Laboratory data

- GaN (F-43m, zincblende): static permittivity (measured) 9.3
- Te (clamped, in the basal plane): static permittivity (measured) 33
- CuCl (constant strain): static permittivity (measured) 8.3
- SnO2 (298 K): static permittivity (measured) 13
- BaSO4 (baryte, along c): static permittivity (measured) 7.6
- Pb0.93La0.07(Zr0.65Ti0.35)0.9825O3 (ceramic, at 10 kHz, 298 K): static permittivity (measured) 1570
- LiIO3 (effective value for high-frequency thickness-mode transducer, in the basal plane): static permittivity (measured) 8
- Ba3ZnTa2O9 (complex perovskite, at microwave frequency): static permittivity (measured) 30
- Ga2O3: static permittivity (measured) 9.8
- Si (at 1 MHz): static permittivity (measured) 12
- LiF (10^2-10^10 Hz, 298 K): static permittivity (measured) 9
- Sr(Li0.25Nb0.75)O3 (ceramic, perovskite, microwave frequency): static permittivity (measured) 40
- Al2O3 (ceramic, typical sintered body): static permittivity (measured) 10
- KH2PO4 (KDP, unclamped, along c): static permittivity (measured) 21
- BaMoO4 (ceramic, microwave frequency): static permittivity (measured) 9.3
- KNbO3 (clamped, along b, 298 K): static permittivity (measured) 780
- BaMg0.5W0.5O3 (ceramic, at microwave frequency): static permittivity (measured) 17
- Hf3N4 (amorphous, film, grown by atomic layer deposition): static permittivity (measured) 30
- Y2BaZnO5 (ceramic, microwave frequency): static permittivity (measured) 15
- PbTiO3 (ceramic, poled, free, along poling axis): static permittivity (measured) 150
- NaBr (Fm-3m, NaCl structure, at 1 MHz, 283 K): static permittivity (measured) 6.3
- HfO2 (amorphous, film, thin film on SiC): static permittivity (measured) 20
- Al2O3 (R-3c, α (sapphire), at 1 MHz, in the basal plane, 298 K): static permittivity (measured) 9.3
- CaTiO3 (ceramic, at 1 kHz): static permittivity (measured) 160